{"formula": "CoO (cubic, adiabatic, 298 K)", "source": "measured", "bulk modulus [GPa]": 183}
{"formula": "Ba (measurement temperature between 1 and 300 K)", "source": "measured", "bulk modulus [GPa]": 10}
{"formula": "Kr (Fm-3m, fcc, low temperature)", "source": "measured", "bulk modulus [GPa]": 3.6}
{"formula": "PbS (Fm-3m, NaCl type, mean cation polyhedral modulus, equals crystal's by symmetry)", "source": "measured", "bulk modulus [GPa]": 48}